Reported measurements

In the laboratory, MnO shows a melting point of 1839 °C.
In the laboratory, Co shows a melting point of 1485 °C.
According to lab measurements, K2WO4 has a melting point of 923 °C.
In the laboratory, CaAl2Si2O8 (plagioclase (anorthite)) shows a melting point of 1553 °C.
In the laboratory, InP (cubic) shows a melting point of 1062 °C.
In the laboratory, Na3AlF6 (cryolite) shows a melting point of 1020 °C.
In the laboratory, P (P4 molecular) shows a melting point of 44 °C.
In the laboratory, Np(BH4)4 shows a melting point of 14.2 °C.
In the laboratory, B4C (listed as melting or softening temperature) shows a melting point of 2450 °C.
According to lab measurements, TiO2 (in air) has a melting point of 1840 °C.
According to lab measurements, Li4GeS4 (orthorhombic) has a melting point of 858 °C.
According to lab measurements, Na2S4 has a melting point of 275 °C.
According to lab measurements, Al2O3 (α) has a melting point of 2045 °C.
According to lab measurements, CaWO4 has a melting point of 1620 °C.
According to lab measurements, Te has a melting point of 452 °C.
In the laboratory, CdSb2Te3S (incongruent) shows a melting point of 637 °C.